composition	resistivity (experimental) [μΩ cm]
Ag (293 K)	1.65
Cu (printed as conductivity, 300 K)	2
U (polycrystal, 293 K)	27.8
Li (250 K)	7.68
Re (wire grown from chloride vapour, 83 K)	4.94
Cu (conductivity, electrolytic, drawn and annealed in hydrogen, 478 K)	2.921
Ba (573.2 K)	90.8
HfC (160 K)	45